Measured properties

According to lab measurements, S (low frequency) has a static permittivity of 4. In the laboratory, GaN (P63mc, 2H, 300 K) shows a static permittivity of 9.9. In the laboratory, CsBr (Pm-3m, CsCl structure, at 1.6 kHz, 298 K) shows a static permittivity of 6.38. In the laboratory, Se (α-monoclinic) shows a static permittivity of 7.39. According to lab measurements, KNbO3 (polycrystal, 298 K) has a static permittivity of 700. According to lab measurements, Sr2SmNbO6 (ceramic, at 8.1 GHz) has a static permittivity of 31.8. In the laboratory, LiNbO3 (R3c, constant stress, along a) shows a static permittivity of 85. In the laboratory, Ba3.5PbNd8BiTi18O54 (ceramic, microwave) shows a static permittivity of 101. In the laboratory, SiO2 (amorphous, fused silica, at 1 GHz, 773 K) shows a static permittivity of 3.78. In the laboratory, SiO2 (amorphous, at 1 MHz, 293 K) shows a static permittivity of 4.1. In the laboratory, BN (ceramic, at 10 MHz, 298 to 373 K) shows a static permittivity of 4. According to lab measurements, Al2O3 (film, low-frequency, as-deposited ALD film on (100) Si, 298 K) has a static permittivity of 8. According to lab measurements, SiC (substrate material) has a static permittivity of 9.7. According to lab measurements, Cu2O (cubic) has a static permittivity of 7.5. In the laboratory, CaCO3 (R-3c, calcite, in the basal plane) shows a static permittivity of 8.4917. According to lab measurements, KBr (100 Hz to 10 GHz, 298 K) has a static permittivity of 4.9.